Experiment gives PbBr2 (for Br) a vacancy migration energy of 0.29 eV.
Experiment gives W a vacancy migration energy of 1.8 eV.
Experiments find that Si (single vacancy) has a vacancy migration energy of 0.3 eV.
Experiments find that GaAs (activation energy of vacancy diffusion, for As) has a vacancy migration energy of 4 eV.
Experiment gives MgO (from Fe3+ band reduction in H2+Ar, for O, 1073 to 1473 K) a vacancy migration energy of 3.1 eV.
Experiments find that KCl (cation vacancy, for K) has a vacancy migration energy of 0.71 eV.
Experiments find that UO2 (Fm-3m, fluorite, hypostoichiometric UO2-x, from oxygen diffusion, for O) has a vacancy migration energy of 0.51 eV.
Experiments find that KBr (for K) has a vacancy migration energy of 0.68 eV.